Measured properties

Measurements on CeSb0.29Te0.71 (Fm-3m, rocksalt) yield a Néel temperature of 1.3 K.

By experiment, one obtains for Sm (α, cubic sites) a Néel temperature of 14 K.

Measurements on DyFeO3 yield a Néel temperature of 646 K.

Measurements on CaMnO3 (perovskite) yield a Néel temperature of 123 K.